Measured properties

formula & method & static permittivity \\
\hline
Pb0.5Ca0.5Cr0.5Nb0.5O3 (ceramic, at 4.6 GHz) & experiment & 43 \\
SiO2 (amorphous, fused silica, at 20.98 GHz, 298 K) & experiment & 3.784 \\
La3Ga5.5Ta0.5O14 (Ca3Ga2Ge4O14 type, in the basal plane) & experiment & 19.6 \\
ZrO2 (298 K) & experiment & 22 \\
Sr3NbGa3Si2O14 (Ca3Ga2Ge4O14 type, along c) & experiment & 21.9 \\
ZnTiO3 (R-3, ceramic, ilmenite, microwave, near 10 GHz, 298 K) & experiment & 21 \\
Al2O3 (ceramic, at 1 MHz, 99.5% purity) & experiment & 9.7 \\
GaAs (semi-insulating, microwave substrate) & experiment & 12.95 \\
SiO2 (amorphous, fused quartz) & experiment & 4.1 \\
H2O (ice, low frequency, 243 K) & experiment & 99 \\
HfO2 (film, approximate) & experiment & 25 \\
SiO2 (amorphous, vitreous silica, at 1 kHz, high hydroxyl, low alkali, 298 K) & experiment & 3.95 \\
AlAs (300 K) & experiment & 10.06 \\
Ta2O5 (film, oriented grains on Ru electrode) & experiment & 50 \\
Bi12SiO20 (298 K) & experiment & 45.5 \\
VO2 (monoclinic, semiconducting phase, below the metal-semiconductor transition, along a, 298 K) & experiment & 18.3 \\
CaSO4(H2O)2 (gypsum, along b) & experiment & 5.24 \\
ZnO (hexagonal, point group 6mm, along 39° from c) & experiment & 8.6 \\
Pb0.95Sr0.05Zr0.25Ti0.375Mg0.125Nb0.25O3 (ceramic, poled, eps33 at constant stress) & experiment & 3856 \\
SiO2 (amorphous, film, PECVD interlevel dielectric) & experiment & 4 \\
PbTe (film, 7.8e+16 carriers per cm³, n-type, at 9 GHz, epitaxial layer, 77 K) & experiment & 1590 \\
Bi0.475Na0.4425K0.025Li0.0075Ba0.05TiO3 (ceramic, clamped, poled, along poling axis, along c) & experiment & 444 \\
Al2SiO5 (Pnma, sillimanite, at 1 MHz) & experiment & 11 \\
MgF2 (film, evaporated, 298 K) & experiment & 6.5 \\
Sr0.6Ba0.4Nb2O6 (ceramic, approximate typical value) & experiment & 607 \\
Ba2NaNb5O15 (constant stress, along a) & experiment & 238 \\
KAlSi3O8 (adularia, smaller in-plane principal value, along principal axis in ac plane, perpendicular to the 42.5 deg axis) & experiment & 4.54 \\
CeTiNbO6 (ceramic, at 4.4 GHz) & experiment & 54 \\
KCN (at 2 MHz, 298 K) & experiment & 6.15 \\
Al2O3 (ceramic, 99.6% alumina) & experiment & 9.9 \\
SiO2 (quartz, 100 Hz to 10 MHz, along c) & experiment & 4.6 \\
Sr2ErNbO6 (ceramic, microwave frequency) & experiment & 32 \\